{"formula": "Mg2Al4Si5O18 (cordierite)", "source": "measured", "density [g/cm³]": 2.57}